Co(NH3)6(NO3)3 (Co 2p3/2, for Co) was studied experimentally, and its core-level binding energy equals 782.1 eV.

As measured, Yb (5p, unsplit, for Yb) is found to have a core-level binding energy of 23 eV.

As measured, BaMnO3 (powder, 2H hexagonal perovskite, Mn 2p3/2, Mn(IV) component; minor secondary phases present, for Mn) is found to have a core-level binding energy of 642.3 eV.

SiC (ceramic, C 1s, C-Si component, referenced to Si 2p3/2 at 100.8 eV, for C) was studied experimentally, and its core-level binding energy equals 283 eV.

TiO2 (2p3/2, for Ti) was studied experimentally, and its core-level binding energy equals 458.8 eV.

CsPbIBr2 (film, α, 3d5/2, undoped, for Cs) was studied experimentally, and its core-level binding energy equals 724.62 eV.

As measured, Zn0.9Co0.1O (film, Co 2p3/2, nominal composition, sputtered at 30 W, C 1s at 285 eV, for Co) is found to have a core-level binding energy of 781.62 eV.

As measured, CaSb2O6 (P-31m, powder, hexagonal, P-31m, 1s, doped with 2 mol% Mn4+, for O) is found to have a core-level binding energy of 531.89 eV.

As measured, NaNO2 (N 1s, for N) is found to have a core-level binding energy of 403.3 eV.

K2HfF6 (4d5/2, for Hf) was studied experimentally, and its core-level binding energy equals 217.5 eV.

Al2O3 (2p, surface oxide on Al metal, for Al) was studied experimentally, and its core-level binding energy equals 75.3 eV.

Ag0.49Au0.51 (3d3/2, for Ag) was studied experimentally, and its core-level binding energy equals 374 eV.

Tm (4d, doublet unresolved, for Tm) was studied experimentally, and its core-level binding energy equals 175.5 eV.

As measured, Be (1s, for Be) is found to have a core-level binding energy of 111.6 eV.

CuO (film, 1s, C 1s at 284.8 eV, for O) was studied experimentally, and its core-level binding energy equals 529.7 eV.

SnO2 (film, Sn 3d5/2, C 1s reference at 285 eV, for Sn) was studied experimentally, and its core-level binding energy equals 487.7 eV.

As measured, Ba0.5Sr0.5TiO3 (film, perovskite, 3d5/2, perovskite-phase component, as-grown film, for Ba) is found to have a core-level binding energy of 779 eV.

As measured, MnSe2 (powder, Mn 2p3/2, for Mn) is found to have a core-level binding energy of 642.2 eV.

ZnSO4 (S 2p, C 1s reference 285 eV, for S) was studied experimentally, and its core-level binding energy equals 169.8 eV.

As measured, NaNbO3 (Pmc21, powder, orthorhombic, 1s, for O) is found to have a core-level binding energy of 529.6 eV.

As measured, C (film, graphene, C 1s, few-layer graphene on Cu, 6 min CVD, for C) is found to have a core-level binding energy of 284.5 eV.

As measured, Ce0.8Zr0.2O2 (O 1s, lattice oxygen, sample mixed with soot, under 1 mbar Ar or O2, for O, 823 K) is found to have a core-level binding energy of 528.7 eV.

CuO (O 1s, referenced to adventitious C 1s at 284.6 eV, for O) was studied experimentally, and its core-level binding energy equals 530.3 eV.

As measured, Ti (2p3/2, for Ti) is found to have a core-level binding energy of 454 eV.